Experimental results

compound, source, saturation magnetostriction [10⁻⁶]
"Tb (polycrystal, value is 3/2 lambda_s, parallel minus perpendicular, 78 K)", measured, 1250
"Fe0.81Ga0.19 (polycrystal, A2, directionally grown rod, 240 mm/h, along rod axis, weak <001> texture, 74.1 MPa compressive prestress)", measured, 115